compound, source, unit cell
"HgTe (F-43m, zincblende, 300 K)", experimental, a = 6.42 Å
K2.4Ga2.4Ge1.6S8 (tetragonal), experimental, "a = 7.88 Å, c = 5.96 Å"
Mg2Ga (hexagonal), experimental, "a = 7.86 Å, c = 6.96 Å"
"Mn13SbSi2O24 (P31m, långbanite)", experimental, "a = 11.56 Å, c = 11.1 Å"
PbSi50O101, experimental, "a = 4.98 Å, c = 6.94 Å"
Dy3Fe0.5SnS7 (hexagonal), experimental, "a = 9.61 Å, c = 6.18 Å"
"KOCN (I4/mcm, tetragonal)", experimental, "a = 6.08 Å, c = 7.03 Å"
"CoAl (Pm-3m, CsCl type)", experimental, a = 2.85 Å
TlSbF6 (TlSbF6 type), experimental, "a = 7.67 Å, c = 7.95 Å"
Tl2SeO4 (orthorhombic), experimental, "a = 7.94 Å, b = 10.93 Å"
"Yb (Fm-3m, fcc (β), 297 K)", experimental, a = 5.48 Å
BaSi2 (orthorhombic BaSi2 type), experimental, b = 6.72 Å
LiMnPO4 (olivine), experimental, "a = 10.43 Å, b = 6.09 Å, c = 4.74 Å"
"Ba(Mg0.5Os0.5)O3 (Fm-3m, (NH4)3FeF6 type)", experimental, a = 8.08 Å
"W0.85Re0.15 (Im-3m, A2 (bcc))", experimental, a = 3.15 Å
Al4Ta3O13(OH) (simpsonite), experimental, "a = 7.38 Å, c = 4.51 Å"
"HoB2 (P6/mmm, AlB2 type)", experimental, a = 3.27 Å
"Os (P63/mmc, hcp (A3))", experimental, "a = 2.72 Å, c = 4.31 Å"
"Ti5Ga3 (I4/mcm, D8_m (W5Si3 type))", experimental, a = 10.22 Å
"NbN (γ, tetragonal, N-deficient, NbN0.75-NbN0.79)", experimental, "a = 4.39 Å, c = 4.33 Å"
"TiC (Fm-3m, NaCl type)", experimental, a = 4.32 Å
SrTl (cP2), experimental, a = 4.03 Å
"W6Co7 (R-3m, W6Fe7 type (D8_5), W-rich limit of homogeneity range)", experimental, "a = 4.76 Å, c = 25.72 Å"
"Ti2N0.52 (P-3m1, ordered hexagonal, after hydrogen evacuation at 370 C)", experimental, "a = 2.96 Å, c = 4.76 Å"
"Co (P63/mmc, hcp, 298 K)", experimental, a = 2.51 Å
"Co (cubic binder phase, zero W and C content)", experimental, a = 3.55 Å
"GaN (F-43m, film, zincblende, strain-free)", experimental, a = 4.51 Å
"YbDy2S4 (I-43d, Th3P4 type)", experimental, a = 8.35 Å